[experimental] Mg2La (Fd-3m, Cu2Mg type): unit cell = a = 8.787 Å
[experimental] In(H2O)2(BP2O8)(H2O) (hexagonal): unit cell = a = 9.572 Å
[experimental] La0.4Pr0.4Sr0.2Ga0.8Mg0.2O2.8 (Pm-3m, powder, cubic perovskite): unit cell = a = 3.898 Å
[experimental] Cu3(IO3)6(H2O)2 (bellingerite): unit cell = a = 7.256 Å, b = 7.95 Å, c = 7.856 Å
[experimental] FeCr2Te4 (monoclinic, NiAs-related): unit cell = a = 6.7 Å, b = 3.82 Å, c = 12.1 Å
[experimental] UAl21W2: unit cell = a = 10.247 Å, c = 14.491 Å
[experimental] Be2Cu (cF24): unit cell = a = 5.95 Å
[experimental] InAs (zincblende, 300 K): unit cell = a = 6.058 Å
[experimental] CeCoIn5 (tetragonal): unit cell = a = 4.601 Å, c = 7.54 Å
[experimental] SmNiO3 (perovskite, mean pseudocubic parameter, unstrained, 298 K): unit cell = a = 3.796 Å
[experimental] Mg0.4Mn0.6Fe2O4: unit cell = a = 8.45 Å
[experimental] Rb (bcc, 0 K): unit cell = a = 5.585 Å
[experimental] Mg3N2 (Mn2O3 type): unit cell = a = 9.9 Å
[experimental] PdO (P42/mmc, tetragonal, 1023 K): unit cell = a = 3.062 Å, c = 5.373 Å
[experimental] Hf2SnN (MAX phase): unit cell = a = 3.31 Å, c = 14.3 Å
[experimental] ReO3 (Pm-3m, ReO3 type): unit cell = a = 3.742 Å
[experimental] Cu2CoSnS4 (tetragonal): unit cell = a = 5.399 Å
[experimental] NiSe (P63/mmc, powder, NiAs type, 293 K): unit cell = a = 3.661 Å, c = 5.356 Å
[experimental] CsV2F6 (Fd-3m, RbNiCrF6 type): unit cell = a = 10.481 Å
[experimental] Ba8B0.17Al14Si31 (Pm-3n, type I clathrate): unit cell = a = 10.626 Å
[experimental] Ga0.47In0.53As (lattice-matched to InP): unit cell = a = 5.869 Å
[experimental] TiAs (P63/mmc, B8): unit cell = a = 3.63 Å, c = 6.14 Å
[experimental] Pb3Dy(PO4)3 (I-43d, powder, eulytite): unit cell = a = 10.293 Å
[experimental] LaVO3 (tetragonal perovskite, 300 K): unit cell = a = 5.547 Å, c = 7.851 Å
[experimental] La0.95Eu0.05BO3 (powder, aragonite): unit cell = a = 5.858 Å, b = 8.229 Å, c = 5.1 Å
[experimental] Ho2Ni2Al (Mo2NiB2 type): unit cell = a = 5.388 Å, b = 8.337 Å, c = 4.172 Å
[experimental] Co2P (PbCl2 type (C23), alloy with 32.2 at.% P): unit cell = a = 6.63 Å, b = 5.67 Å
[experimental] Al12Mg17 (γ, cI58): unit cell = a = 10.56 Å
[experimental] Ca5(PO4)3OH (hydroxylapatite, apatite type): unit cell = a = 9.418 Å, c = 6.883 Å
[experimental] CeNi2 (Fd-3m, C15): unit cell = a = 7.2 Å
[experimental] Mg3V2O8 (orthorhombic): unit cell = a = 8.31 Å, b = 11.42 Å, c = 6.06 Å
[experimental] VC (fcc, 298 K): unit cell = a = 4.182 Å